Values from experiment

In the laboratory, NaHSO4 (at 589 nm, triclinic, single value) shows a refractive index of 1.459.